In the laboratory, Si (strained Ge on Si(001), with Ge) shows a size of the valence band offset of 0.83 eV. In the laboratory, InSb (unstrained, derived from optical data, with InAs) shows a size of the valence band offset of 0.61 eV. In the laboratory, MgO (film, with AlN, AlN's edge is higher) shows a size of the valence band offset of 0.2 eV. According to lab measurements, Cu2O (with Al2O3, Cu2O's edge is higher) has a size of the valence band offset of 2.6 eV. In the laboratory, Si (approximate, thermally grown amorphous oxide, with SiO2, Si's edge is higher) shows a size of the valence band offset of 4.5 eV. In the laboratory, ZnSe (film, (001) face, highest value, tuned by interface Ga/As ratio (1.0 to 2.8), with GaAs) shows a size of the valence band offset of 1.1 eV. According to lab measurements, TiO2 (P42/mnm, rutile, rutile against anatase, rutile edge higher, approximate, with TiO2) has a size of the valence band offset of 0.7 eV. In the laboratory, Ge ((100) face, pseudomorphic, strained Si on Ge substrate, with Si, Ge's edge is higher) shows a size of the valence band offset of 0.22 eV. According to lab measurements, AlN (P63mc, wurtzite, with InN, 300 K) has a size of the valence band offset of 1.81 eV. In the laboratory, Ge (with GaAs, Ge's edge is higher) shows a size of the valence band offset of 0.56 eV. According to lab measurements, InN (with AlN, InN's edge is higher) has a size of the valence band offset of 1.52 eV. In the laboratory, In0.53Ga0.47As (lattice-matched, with InP, In0.53Ga0.47As's edge is higher) shows a size of the valence band offset of 0.345 eV.